Values from experiment

compound & method & unit cell \\
\hline
ReBe2 (P63/mmc, MgZn2 type (C14)) & experiment & a = 4.35 Å, c = 7.09 Å \\
U (β, tetragonal, 993 K) & experiment & a = 10.76 Å, c = 5.65 Å \\
Cs3UO2(NCS)5 & experiment & a = 13.63 Å, b = 13.25 Å, c = 11.56 Å \\
ThC1.99 (monoclinic, along b) & experiment & b = 4.23 Å \\
AgGaGe2Se6 (orthorhombic) & experiment & a = 12.53 Å \\
CePO4 (monazite, P21/n setting) & experiment & a = 6.77 Å, b = 7.04 Å, c = 6.46 Å \\
Pb2As2S5 (dufrénoysite) & experiment & a = 7.88 Å \\
In (tI2, 298 K) & experiment & a = 4.6 Å, c = 4.95 Å \\